In2O3 (cubic) was studied experimentally, and its melting point equals 1913 °C.

As measured, CsRh(SO4)2(H2O)12 (Pa-3, H413) is found to have a melting point of 110 °C.

As measured, Al6Si2O13 (mullite, incongruent, decomposes to corundum and liquid silica) is found to have a melting point of 1920 °C.

As measured, VCl4 is found to have a melting point of -18 °C.

NaOH(H2O)1 (congruent melting of hydrate) was studied experimentally, and its melting point equals 64.3 °C.

Po (rounded to nearest 10 C) was studied experimentally, and its melting point equals 250 °C.

Na2Mn3(SO4)4 was studied experimentally, and its melting point equals 715 °C.

As measured, Cs3ScCl6 is found to have a melting point of 814 °C.

As measured, Al2S3 is found to have a melting point of 1097 °C.

V2O5 (orthorhombic) was studied experimentally, and its melting point equals 690 °C.

As measured, PbS (congruent, liquidus maximum, slightly Pb-rich) is found to have a melting point of 1127 °C.

Cd (hcp) was studied experimentally, and its melting point equals 320.9 °C.

As measured, TlI is found to have a melting point of 426 °C.

As measured, La2O3 is found to have a melting point of 2315 °C.

WC (β, incongruent (peritectic)) was studied experimentally, and its melting point equals 2785 °C.

Pt0.442Rh0.558 (solidus) was studied experimentally, and its melting point equals 1950 °C.

Zn3B4O9 (triclinic) was studied experimentally, and its melting point equals 980 °C.

CsVO3 was studied experimentally, and its melting point equals 640 °C.

CoO (fcc) was studied experimentally, and its melting point equals 1805 °C.

As measured, TiN (ceramic) is found to have a melting point of 3090 °C.

In6As4S3Se9 (congruent) was studied experimentally, and its melting point equals 820 °C.

Na5Dy9F32 was studied experimentally, and its melting point equals 1000 °C.

AuSn (δ) was studied experimentally, and its melting point equals 419.3 °C.

As measured, TlIn(MoO4)2 is found to have a melting point of 860 °C.